formula & method & saturation magnetisation [T] \\
\hline
Co79Cr11Zr10 (amorphous) & experiment & 0.67 \\
Gd0.95Tb0.75Er1.3Al0.5Fe4.5O12 (Ia-3d, garnet, flux-grown) & experiment & 0.018 \\
Fe2O3 (maghemite (γ)) & experiment & 0.53 \\
Ni45Fe55 (film) & experiment & 1.6 \\